Laboratory data

Experiment gives NaCrF3 (triclinic distorted perovskite) a unit cell of a = 5.52 Å, b = 5.67 Å, c = 8.19 Å.
Experiments find that Pb(IO3)2 (orthorhombic) has a unit cell of a = 6.09 Å, b = 16.69 Å, c = 5.58 Å.
Experiment gives K2ReF6 (hexagonal) a unit cell of a = 5.86 Å, c = 4.6 Å.
Experiment gives Ca4(SiO4)(SO4)Cl2 (orthorhombic) a unit cell of a = 6.28 Å, b = 7 Å, c = 10.9 Å.
Experiments find that TiC0.97 (298 K) has a unit cell of a = 4.33 Å.
Experiments find that Na4K3Mg(CrO4)B24O39(OH)(H2O)12 (P-31c, iquiqueite) has a unit cell of a = 11.637 Å, c = 30.158 Å.
Experiments find that K3Rh(NO2)6 (J2_1 or related structure) has a unit cell of a = 10.63 Å.
Experiment gives YbFeO3 (powder, orthorhombic perovskite, Pbnm setting) a unit cell of a = 5.236 Å, b = 5.569 Å, c = 7.584 Å.
Experiments find that CaSi2O2N2 has a unit cell of a = 7.344 Å, c = 10.483 Å.
Experiment gives PbAl2(CO3)2(OH)4(H2O) (dundasite) a unit cell of b = 16.35 Å.
Experiments find that LaOs4Sb12 (Im-3, filled skutterudite) has a unit cell of a = 9.303 Å.
Experiments find that MoSi2 (β, hexagonal) has a unit cell of a = 4.59 Å, c = 6.55 Å.